In the laboratory, WO3 (monoclinic) shows a unit cell of a = 7.274 Å, b = 7.501 Å.

According to lab measurements, MoSe2 (2H) has a unit cell of a = 3.288 Å, c = 12.92 Å.

In the laboratory, Ti0.508Ni0.492 (B19') shows a unit cell of a = 2.889 Å, b = 4.108 Å, c = 4.646 Å.

In the laboratory, LuFeMnO4 (R-3m, (1,1)-type) shows a unit cell of c = 25.63 Å.

According to lab measurements, AuAl2 (face-centred cubic) has a unit cell of a = 5.99 Å.

In the laboratory, ZrHg3 (Pm-3m, L1_2) shows a unit cell of a = 4.368 Å.

In the laboratory, (NH4)4Mo8O26(H2O)4 (triclinic) shows a unit cell of a = 10.595 Å.

According to lab measurements, Ti5Si4 has a unit cell of c = 12.171 Å.

In the laboratory, K2In2Sb3 (monoclinic) shows a unit cell of c = 16.798 Å.

According to lab measurements, Cr7C3 (trigonal) has a unit cell of a = 13.98 Å, c = 4.52 Å.

According to lab measurements, MgV2O4 (Fd-3m, spinel) has a unit cell of a = 8.418 Å.

In the laboratory, MgCaAl(PO4)2(OH)(H2O)4 (overite, orthorhombic) shows a unit cell of c = 7.14 Å.